Experimental results

Lu (in the basal plane, 100 K) by measurement -> linear thermal expansion coefficient 7.3 10⁻⁶/K
Mg (along c, 10 K) by measurement -> linear thermal expansion coefficient 0.032 10⁻⁶/K
CaB6 (Pm-3m, CaB6 type) by measurement -> linear thermal expansion coefficient 6.5 10⁻⁶/K
ZrC (ceramic) by measurement -> linear thermal expansion coefficient 6.74 10⁻⁶/K
Al (323 K) by measurement -> linear thermal expansion coefficient 22.6 10⁻⁶/K
SnO2 (P42/mnm, rutile, in the basal plane, 843 K) by measurement -> linear thermal expansion coefficient 5.8 10⁻⁶/K
Gd3Ga5O12 (Ia-3d, garnet) by measurement -> linear thermal expansion coefficient 8.3 10⁻⁶/K
SiO2 (quartz, in the basal plane, 273 to 473 K) by measurement -> linear thermal expansion coefficient 16 10⁻⁶/K
ThO2 (spheres, 273 to 773 K) by measurement -> linear thermal expansion coefficient 8.5 10⁻⁶/K
HfB2 (along c, 300 to 1000 K) by measurement -> linear thermal expansion coefficient 6.81 10⁻⁶/K
Ge (250 K) by measurement -> linear thermal expansion coefficient 5.32 10⁻⁶/K
La2Se3 (I-43d, Th3P4-defect structure) by measurement -> linear thermal expansion coefficient 11.5 10⁻⁶/K
LiF (Fm-3m, NaCl structure, 300 K) by measurement -> linear thermal expansion coefficient 35.5 10⁻⁶/K
B4C (mean coefficient) by measurement -> linear thermal expansion coefficient 5.5 10⁻⁶/K
La0.85Ca0.15CrO3 (ceramic, 298 to 1473 K) by measurement -> linear thermal expansion coefficient 9.8 10⁻⁶/K
Be2C (Fm-3m, CaF2 type) by measurement -> linear thermal expansion coefficient 10.5 10⁻⁶/K